{"formula": "MnF2 (P42/mnm, rutile, about 1% Fe2+ dopant on Mn site, antiferromagnetic phase, for Fe, 4.2 K)", "source": "experimental", "quadrupole splitting [mm/s]": 2.8}
{"formula": "SnO2 (powder, minority phase in β-SnWO4 powder, for Sn, 298 K)", "source": "experimental", "quadrupole splitting [mm/s]": 0.49}